- Pb5Sb4S11 (β, orthorhombic, axis setting with c near 402 pm, a > b): unit cell (lab-measured) a = 23.49 Å, b = 21.245 Å, c = 4.02 Å
- YBa2Cu3O7 (orthorhombic oxygen-defect perovskite, axis setting with a > b; oxygen content approximately 7): unit cell (lab-measured) c = 11.688 Å
- Al0.36Bi1.8Fe0.84SbO7 (Fd-3m, pyrochlore): unit cell (lab-measured) a = 10.424 Å
- (NH4)2BaFe(NO2)6: unit cell (lab-measured) a = 10.5 Å
- SrB2Si2O8 (danburite type): unit cell (lab-measured) a = 8.189 Å, b = 7.931 Å, c = 8.928 Å
- NiAsS (P213, gersdorffite): unit cell (lab-measured) a = 5.689 Å
- CaSn(BO3)2 (R-3, nordenskiöldine): unit cell (lab-measured) a = 4.853 Å
- Bi4(SiO4)3 (I-43d, eulytite): unit cell (lab-measured) a = 10.294 Å